| Crystal | Band gap (eV) |
|---|---|
| LuNiAl | 0 |
| AgAlP2Se6 | 2.42 |